Laboratory data

Researchers measured BaTiO3 (P4mm, powder, tetragonal perovskite, 550 nm particles, molten-salt synthesis at 900 C) and found that its unit cell is a = 3.997 Å, c = 4.023 Å. When La1.87Sr0.13CuO4 (oxygen-deficient, delta unspecified; nearly tetragonal untwinned sample) is measured, the unit cell is a = 5.358 Å, b = 5.357 Å, c = 13.229 Å. Researchers measured LuZn (Pm-3m, CsCl type, 298 K) and found that its unit cell is a = 3.491 Å. When Al3Cu4 (ζ2) is measured, the unit cell is a = 7.07 Å, b = 4.08 Å, c = 10.02 Å. Researchers measured Sr(PO3)2 (β) and found that its unit cell is a = 7.204 Å, b = 7.936 Å, c = 17.4 Å. Researchers measured NHS7 (orthorhombic) and found that its unit cell is a = 7.61 Å, b = 8.04 Å, c = 13.03 Å. Researchers measured Pb10Te6O20(OH)14(SO4)(H2O)5 (schieffelinite, orthorhombic) and found that its unit cell is a = 9.658 Å. Researchers measured TmBa2Cu3O7 (ceramic, orthorhombic YBa2Cu3O7 type) and found that its unit cell is a = 3.82 Å, b = 3.88 Å, c = 11.61 Å. Researchers measured Lu4Os7Ge6 (Im-3m, U4Re7Si6 type) and found that its unit cell is a = 8.276 Å. Researchers measured Li3B11O18 (P21/c setting, 293 K) and found that its unit cell is a = 17.761 Å, b = 7.774 Å, c = 9.673 Å. Researchers measured Cu22Sn9SbS32 (polycrystal, cubic) and found that its unit cell is a = 10.837 Å. Researchers measured LaNi4Al (P6/mmm) and found that its unit cell is a = 5.064 Å, c = 4.07 Å. When Pb3Al9(PO4)4(SO4)2(OH)18 (R-3m, orpheite) is measured, the unit cell is a = 7.016 Å, c = 16.73 Å. Researchers measured Ba3.5PbNd9Ti18O54 (ceramic) and found that its unit cell is a = 12.196 Å, b = 22.326 Å. When Sb2Te3 is measured, the unit cell is a = 4.264 Å, c = 30.458 Å. When YBa2Cu3O6.9 (orthorhombic) is measured, the unit cell is a = 3.82 Å, b = 3.89 Å, c = 11.69 Å.